| compound | electron mobility [cm²/(V s)], measured |
|---|---|
| Ge (very lightly doped limit, 300 K) | 3900 |
| Sb2Se3 (298 K) | 100 |
| ZnO (film, heavily Ga,In-codoped (3 wt% Ga2O3, 0.25 wt% In2O3 source), 491.2 nm thick, on glass, Hall, 298 K) | 31.3 |
| SnO2 | 260 |
| Ga2O3 (film, 1.2e+18 carriers per cm³, β, n-type, Si-doped homoepitaxial (001) layer, 298 K) | 88 |
| GaN (film, 8e+15 carriers per cm³, undoped 4 um MOVPE layer on sapphire, 200 A GaN nucleation layer, Hall, 77 K) | 1500 |
| SiC (P63mc, 1e+17 carriers per cm³, 6H, 600 K) | 55 |
| Al0.6Ga0.4As (film, MBE, Si-doped 1e18 cm-3, approximate, Hall, 298 K) | 15 |
| InAs (F-43m, sphalerite, 298 K) | 40000 |
| InP (6e+15 carriers per cm³, n-type, purer sample) | 5000 |
| GaAs (low-field) | 8000 |
| SiC (4H, Hall, 600 K) | 90 |
| LiZnP | 5.7 |
| GaN (P63mc, film, 1e+18 carriers per cm³, wurtzite, n-type, Si-doped, Ga-polar MOCVD layer on sapphire) | 410 |
| FeSi2 (film, 3e+18 carriers per cm³, β, n-type, annealed 900 C for 42 h, 46 K) | 6900 |
| SrTiO3 (n-type, donor-doped, approximate value) | 6 |
| C (Fd-3m, diamond, intrinsic, purest form, drift, 300 K) | 1800 |
| InP (F-43m, zincblende, 300 K) | 6060 |
| InN (film, 1.4e+17 carriers per cm³, 6.4 um thick epilayer) | 3560 |
| MgGa2O4 (Fd-3m, 2e+18 carriers per cm³, spinel, maximum experimental value, 298 K) | 7 |
| Ga0.43In0.57P (8e+16 carriers per cm³, n-type, S-doped, Hall, 300 K) | 800 |
| TiO2 (approximate, Hall, 300 K) | 0.7 |
| Si0.9959C0.0041 (film, P-doped, tensile strained, about 1e19 cm-3 interstitial C, Hall, 77 K) | 2016 |
| InSb (very lightly doped limit, 300 K) | 80000 |
| Si (diamond, Hall, 300 K) | 1300 |
| GaAs (Sb-doped 2e19 cm-3, high resistivity, LEC) | 4200 |
| CdS (P63mc, wurtzite, typical moderately doped material, 300 K) | 250 |
| In2O3 (film, 3e+20 carriers per cm³, W-doped, 80 nm film, reactive plasma deposition) | 89 |
| InAs (pulled, est. impurities 4e16 cm-3, 77 K) | 70000 |
| SnSe | 300 |
| ZnO (purest material, drift, 300 K) | 200 |
| In2O3 (film, 4.1e+19 carriers per cm³, evaporated In in oxygen, substrate 390 C, Hall) | 56 |